Values from experiment

According to lab measurements, Cd (zero magnetic field) has a superconducting temperature of 0.52 K. In the laboratory, Ti0.4V0.5Zr0.1 (polycrystal, β, as-cast) shows a superconducting temperature of 5.5 K. According to lab measurements, BHf (cubic) has a superconducting temperature of 3.1 K. According to lab measurements, Ir4Si10Y5 (tP38 (Co4Sc5Si10)) has a superconducting temperature of 3.1 K. In the laboratory, Sn (white, zero magnetic field) shows a superconducting temperature of 3.7 K. According to lab measurements, Nb0.9Rh1.1 (oP4 (AuCd type)) has a superconducting temperature of 3.1 K. In the laboratory, FeZr2 (I4/mcm, C16) shows a superconducting temperature of 0.17 K. In the laboratory, PdSb (B8_1) shows a superconducting temperature of 1.5 K. In the laboratory, MgB2 (film, 10 nm thick film, granular) shows a superconducting temperature of 26 K. In the laboratory, Tl2Ba2CuO6 (approximate value) shows a superconducting temperature of 85 K. In the laboratory, Tm2Fe3Si5 (P4/mnc, Sc2Fe3Si5 type, upper transition; re-enters normal state at 1.1 K) shows a superconducting temperature of 1.3 K. In the laboratory, Ta0.994O0.006 (Im-3m, A2) shows a superconducting temperature of 4.2 K. In the laboratory, Ti0.74Nb0.25Re0.01 (annealed 1100 C, quenched, cold drawn 99.9%) shows a superconducting temperature of 7.2 K. According to lab measurements, Ta5Mo15W25Re35Ru20 (tetragonal) has a superconducting temperature of 5.5 K. In the laboratory, UPt3 (approximate, two transitions about 50 mK apart) shows a superconducting temperature of 0.5 K. According to lab measurements, Zr0.85Y0.15P1.25Se0.75 (P4/nmm, polycrystal, PbFCl type, onset, nominal composition) has a superconducting temperature of 6.4 K. In the laboratory, In (tetragonal) shows a superconducting temperature of 3.4 K. According to lab measurements, Zr (hexagonal) has a superconducting temperature of 0.7 K. According to lab measurements, Nb3Au0.7Pt0.3 (Pm-3n, A15) has a superconducting temperature of 13 K. According to lab measurements, Mo has a superconducting temperature of 0.92 K. According to lab measurements, Rb1.5K1.5C60 (fcc) has a superconducting temperature of 22 K. In the laboratory, U0.965Th0.035Be13 (upper of two successive transitions) shows a superconducting temperature of 0.55 K. In the laboratory, Os (hcp) shows a superconducting temperature of 0.65 K. According to lab measurements, Tl2Ba2CaCu2O8 (film, 2212, laser ablated precursor, on LaAlO3) has a superconducting temperature of 100 K.